Reported measurements

- K3FeF6 (for Fe): effective paramagnetic moment (experimental) 5.9 μB
- FeCl2(H2O)4 (for Fe): effective paramagnetic moment (experimental) 5.2 μB
- HoBr3 (for Ho): effective paramagnetic moment (experimental) 11 μB
- Tb (P63/mmc, α, close-packed hexagonal, Curie-Weiss fit above 240 K, for Tb): effective paramagnetic moment (experimental) 9.8 μB
- SrCrO3 (cubic perovskite, Curie-Weiss fit above 150 K, high-pressure synthesised, for Cr): effective paramagnetic moment (experimental) 3 μB
- U2Ga3 (orthorhombic, for U): effective paramagnetic moment (experimental) 3.1 μB
- U(In0.5Sb0.5)Ni4 (F-43m, UNi5 type, for U): effective paramagnetic moment (experimental) 2.6 μB
- UOTe (P4/nmm, PbFCl type, Curie-Weiss fit up to 400 K, for U): effective paramagnetic moment (experimental) 3.3 μB
- Pd0.95Gd0.05 (for Gd): effective paramagnetic moment (experimental) 7 μB
- Mn0.49Ga0.51 (for Mn, 698 to 983 K): effective paramagnetic moment (experimental) 4.3 μB
- Mg2MnRh5B2 (P4/mbm, Curie-Weiss behaviour above 160 K, for Mn): effective paramagnetic moment (experimental) 3.2 μB
- AmO2 (apparent value at this temperature, approximate, for Am, 298 K): effective paramagnetic moment (experimental) 1.4 μB
- RhNiMnSn (Fm-3m, L2_1 Heusler, for Mn): effective paramagnetic moment (experimental) 4.9 μB
- (NH4)2VO(NCS)4(H2O)5 (for V): effective paramagnetic moment (experimental) 1.7 μB
- Ce2S3 (α, for Ce): effective paramagnetic moment (experimental) 2.3 μB
- CeMo6S8 (Chevrel phase, near room temperature, for Ce, 298 K): effective paramagnetic moment (experimental) 2.3 μB
- UPdSn (P63mc, GaGeLi type, for U): effective paramagnetic moment (experimental) 3.3 μB
- CsO2 (II, per O2- ion, Curie-Weiss fit, for O): effective paramagnetic moment (experimental) 1.9 μB
- K2CrF6 (for Cr, 298 K): effective paramagnetic moment (experimental) 2.8 μB
- MnTe (P63/mmc, B8, for Mn): effective paramagnetic moment (experimental) 5.9 μB
- Rb2Cr(SO4)2(H2O)6 (for Cr, 300 K): effective paramagnetic moment (experimental) 5 μB
- (NH4)2Ni(SO4)2(H2O)6 (for Ni): effective paramagnetic moment (experimental) 3.2 μB
- UFe4P12 (Im-3, filled skutterudite, for U): effective paramagnetic moment (experimental) 2.2 μB
- NdAlO3 (powder, Curie-Weiss fit 325-550 K, for Nd): effective paramagnetic moment (experimental) 3.9 μB
- Er (fit above 40 K, for Er): effective paramagnetic moment (experimental) 9.5 μB
- TiCl3 (α, for Ti): effective paramagnetic moment (experimental) 1.3 μB
- NiF2 (P42/mnm, rutile, for Ni): effective paramagnetic moment (experimental) 3.5 μB
- YbFe2Zn20 (Fd-3m, CeCr2Al20 type, approximate, high-temperature, for Yb): effective paramagnetic moment (experimental) 4.5 μB
- UAl0.8Ni4.2 (F-43m, UNi5 type, for U): effective paramagnetic moment (experimental) 4.2 μB
- Co2NbSn (Fm-3m, L2_1, for Co): effective paramagnetic moment (experimental) 1 μB
- Tl4CrI6 (for Cr): effective paramagnetic moment (experimental) 4.5 μB
- MnBr2(H2O)4 (for Mn): effective paramagnetic moment (experimental) 5.9 μB